Values from experiment

KOsNBr4(H2O)2 | experimental | unit cell a = 9.56 Å, b = 13.62 Å, c = 7.52 Å
K0.882Na0.118NbO3 (powder, orthorhombic) | experimental | unit cell a = 5.69 Å, b = 3.96 Å, c = 5.72 Å
Fe10.2Mn6.8Gd2 (R-3m, powder, Th2Zn17 type) | experimental | unit cell a = 8.54 Å, c = 12.46 Å
ErNiGe (TiNiSi type) | experimental | unit cell a = 6.82 Å, b = 4.19 Å, c = 7.24 Å
DyMn2 (Fd-3m, C15 Cu2Mg type) | experimental | unit cell a = 7.56 Å
Zn2SiO4 (beta (modified spinel)) | experimental | unit cell a = 5.74 Å, b = 11.5 Å, c = 8.39 Å
AmBO3 (aragonite) | experimental | unit cell a = 5.05 Å, b = 8.09 Å, c = 5.74 Å
LaCoO3 (film, perovskite, pseudocubic, 40 nm epitaxial film, tensile-strained on SrTiO3/Si(100), 298 K) | experimental | unit cell a = 3.89 Å, c = 3.77 Å
InSbSe3 (α, orthorhombic) | experimental | unit cell c = 3.92 Å
Ca2MnO3.7F0.3 (I4/mmm, powder, K2NiF4 type, along c, 298 K) | experimental | unit cell c = 12 Å
CdTiO3 (R-3, E2_2 (ilmenite type)) | experimental | unit cell a = 5.26 Å, c = 14.94 Å
TcCl4 | experimental | unit cell a = 11.65 Å, b = 14.06 Å, c = 6.03 Å
PbN2S2(NH3) (monoclinic) | experimental | unit cell a = 5.64 Å
U2Ti (hexagonal) | experimental | unit cell a = 4.83 Å, c = 2.85 Å
BaGa2GeS6 (trigonal) | experimental | unit cell c = 8.69 Å
LuFeZnO4 (R-3m, (1,1)-type) | experimental | unit cell c = 25.39 Å